Ni2SiO4 (Fd-3m, spinel, isothermal, Birch-Murnaghan fit with K' assumed 4, 296 K) | measured | bulk modulus 214 GPa